Laboratory data

Ba (standard enthalpy of atomization at 298 K, 298 K) was studied experimentally, and its cohesive energy equals 176 kJ/mol.

Pu (standard enthalpy of atomization) was studied experimentally, and its cohesive energy equals 345 kJ/mol.